Reported measurements

compound, source, unit cell
"SnO (P4/nmm, litharge type (B10), 299 K)", experimental, "a = 3.802 Å, c = 4.836 Å"